Experimental results

Experiments find that SiC (slope of expansion curve, 331 to 350 K) has a linear thermal expansion coefficient of 3.158 10⁻⁶/K.

Experiment gives ZrB2 (hexagonal) a linear thermal expansion coefficient of 6 10⁻⁶/K.

Experiment gives Ni0.47Cu0.53 (constantan, nominal 45Ni-55Cu by weight) a linear thermal expansion coefficient of 14.9 10⁻⁶/K.

Experiment gives BaZr0.8Dy0.2O3 (perovskite, oxygen-deficient (O3-delta), dry, from lattice expansion, 873 to 1273 K) a linear thermal expansion coefficient of 10.5 10⁻⁶/K.

Experiment gives La0.65Sr0.3MnO3 (oxygen content 3-delta) a linear thermal expansion coefficient of 12 10⁻⁶/K.

Experiments find that Cr (1000 K) has a linear thermal expansion coefficient of 12 10⁻⁶/K.

Experiments find that ZnSe (F-43m, zincblende, 300 K) has a linear thermal expansion coefficient of 6.84 10⁻⁶/K.

Experiments find that Al2O3 (sapphire, in the basal plane, 323 K) has a linear thermal expansion coefficient of 5 10⁻⁶/K.

Experiment gives SiO2 (quartz, in the basal plane, 298 K) a linear thermal expansion coefficient of 13.6 10⁻⁶/K.

Experiments find that LiFePO4 (powder, along a, 300 to 773 K) has a linear thermal expansion coefficient of 12.2 10⁻⁶/K.

Experiments find that As2S3 (amorphous) has a linear thermal expansion coefficient of 22.4 10⁻⁶/K.

Experiment gives BaTiO3 (tetragonal perovskite, average over directions, 293 K) a linear thermal expansion coefficient of 6.3 10⁻⁶/K.

Experiment gives Sc (α, along c, 298 K) a linear thermal expansion coefficient of 15.3 10⁻⁶/K.

Experiments find that ZnO (along a, 750 K) has a linear thermal expansion coefficient of 8.2 10⁻⁶/K.

Experiments find that Zr (along c, 1100 K) has a linear thermal expansion coefficient of 14.87 10⁻⁶/K.

Experiments find that Pt (273 to 573 K) has a linear thermal expansion coefficient of 9.18 10⁻⁶/K.

Experiment gives TiB2 a linear thermal expansion coefficient of 6.2 10⁻⁶/K.

Experiments find that Te (P3121, hexagonal) has a linear thermal expansion coefficient of 16.8 10⁻⁶/K.

Experiment gives Si3N4 (ceramic, hot-pressed with sintering aids, 298 to 1273 K) a linear thermal expansion coefficient of 2.6 10⁻⁶/K.

Experiments find that ZrB2 (mean coefficient) has a linear thermal expansion coefficient of 6.2 10⁻⁶/K.

Experiments find that NbO2 (I41/a, low-temperature tetragonal (distorted rutile), a axis of pseudorutile subcell, along a, 373 K) has a linear thermal expansion coefficient of 2.5 10⁻⁶/K.

Experiment gives NaBr (288 to 333 K) a linear thermal expansion coefficient of 45.5 10⁻⁶/K.

Experiments find that KH2AsO4 (KDP type, along a, 293 K) has a linear thermal expansion coefficient of 23.4 10⁻⁶/K.

Experiments find that W (2600 K) has a linear thermal expansion coefficient of 7.76 10⁻⁶/K.

Experiments find that SiO2 (amorphous, fused silica, 573 K) has a linear thermal expansion coefficient of 0.56 10⁻⁶/K.

Experiments find that YAlO3 (orthorhombic perovskite, Nd-doped, along b) has a linear thermal expansion coefficient of 4.3 10⁻⁶/K.

Experiment gives Ag (373 K) a linear thermal expansion coefficient of 19.6 10⁻⁶/K.

Experiment gives Y2(WO4)3 (orthorhombic, along b, 473 to 1073 K) a linear thermal expansion coefficient of -5.13 10⁻⁶/K.

Experiments find that Cu (stranded conductor wire, commercial-purity metal) has a linear thermal expansion coefficient of 17 10⁻⁶/K.

Experiments find that BN (h-BN, along c, 573 K) has a linear thermal expansion coefficient of 40.5 10⁻⁶/K.

Experiments find that La (20 K) has a linear thermal expansion coefficient of -0.89 10⁻⁶/K.

Experiment gives LiF (from volume expansion, one third of beta) a linear thermal expansion coefficient of 34 10⁻⁶/K.